The energy gap of RhSi3Th is 0 eV, as it is metallic. ThAl3 is metallic, so its energy gap is 0 eV.